Laboratory data

In the laboratory, Bi (solid, probably near melting point) shows a longitudinal speed of sound of 2.3 km/s.

In the laboratory, Mg1.82Fe0.18SiO4 (Fd-3m, ringwoodite (γ), isotropic aggregate average) shows a longitudinal speed of sound of 9.69 km/s.

In the laboratory, NaCl (halite) shows a longitudinal speed of sound of 4.6 km/s.

In the laboratory, Mg2SiO4 (forsterite, along [101]) shows a longitudinal speed of sound of 8.959 km/s.

According to lab measurements, Al2O3 (sapphire) has a longitudinal speed of sound of 11.1 km/s.

In the laboratory, Gd2(MoO4)3 (along c) shows a longitudinal speed of sound of 4.646 km/s.

According to lab measurements, Pb has a longitudinal speed of sound of 2.22 km/s.

In the laboratory, Mg0.85Fe0.15SiO3 (orthopyroxene, along [001]) shows a longitudinal speed of sound of 7.853 km/s.

According to lab measurements, LiBr (Fm-3m, rock salt, Hill average of single-crystal elastic constants, 300 K) has a longitudinal speed of sound of 3.613 km/s.

According to lab measurements, Mg1.86Fe0.14SiO4 (olivine, along [001]) has a longitudinal speed of sound of 8.427 km/s.

In the laboratory, SiO2 (α-quartz, along [101], 298 K) shows a longitudinal speed of sound of 6.51 km/s.

In the laboratory, ZnS (F-43m, sphalerite) shows a longitudinal speed of sound of 5.38 km/s.